## VB2 (Richardson work function)
Experimental results
work function: 3.95 eV

## Ca12Al14O33 (C12A7:e- electride, electride form (electrons replacing cage oxygen), approximate value)
Experimental results
work function: 2.4 eV

## Re (Richardson work function)
Experimental results
work function: 4.85 eV

## Ag ((100) face, fcc)
Experimental results
work function: 4.42 eV

## La
Experimental results
work function: 3.5 eV

## Ir
Experimental results
work function: 5.25 eV

## Ir ((100) face, (5x1) reconstructed surface)
Experimental results
work function: 6 eV

## Rb (Im-3m, A2 (bcc))
Experimental results
work function: 2.05 eV

## CeB6 ((100) face, activated above 1800 K, 300 K)
Experimental results
work function: 2.5 eV

## Er (polycrystal)
Experimental results
work function: 3.25 eV

## In (tetragonal)
Experimental results
work function: 3.8 eV

## LaB6 (effective Richardson value with fitted prefactor A)
Experimental results
work function: 2.66 eV

## Sn (film, deposited at 77 K, unannealed)
Experimental results
work function: 4.33 eV

## CeB6 (thermionic emitter)
Experimental results
work function: 2.59 eV

## Ru
Experimental results
work function: 4.75 eV

## Si ((111) face, p-type, low temperature, flat band)
Experimental results
work function: 5.55 eV

## Sc2O3 (effective work function at T, 1700 K)
Experimental results
work function: 4.04 eV

## Si ((111) face, (7x7) reconstructed, UHV annealed, n- and p-type, 298 K)
Experimental results
work function: 4.6 eV

## W (thermionic electron source)
Experimental results
work function: 4.5 eV

## Mg (mean of scattered literature measurements)
Experimental results
work function: 3.46 eV

## Ce (fcc)
Experimental results
work function: 2.9 eV

## ZnO (Al-doped)
Experimental results
work function: 4.5 eV

## Ge (film, approximate, higher of two photoelectric thresholds, linked to acceptor level, UHV-evaporated film)
Experimental results
work function: 5.1 eV

## Al (Fm-3m, (100) face, fcc)
Experimental results
work function: 4.41 eV

## Ni (Fm-3m, A1 (fcc))
Experimental results
work function: 4.85 eV

## CrB2 (probably effective work function)
Experimental results
work function: 3.36 eV

## Cs (approximate)
Experimental results
work function: 1.95 eV

## Al ((110) face)
Experimental results
work function: 3.88 eV

## Rh (clean surface in vacuum)
Experimental results
work function: 5.05 eV

## W ((111) face, Smith data set)
Experimental results
work function: 4.39 eV

## CeB6 (extrapolated to 0 K; increases linearly with temperature)
Experimental results
work function: 2.59 eV

## EuB6
Experimental results
work function: 4.3 eV